## Pr (273 K)
Measured results
resistivity: 65.8 μΩ cm

## HfN
Measured results
resistivity: 26 μΩ cm

## Li (250 K)
Measured results
resistivity: 7.7 μΩ cm

## Au (300 K)
Measured results
resistivity: 2.238 μΩ cm